Ag3CuS2
Band gap: 1.05 eV

Cs2Hg3S4
Band gap: 2.81 eV

HgIn2S4
Band gap: 2.0 eV

HgEuSnS4
Band gap: 2.14 eV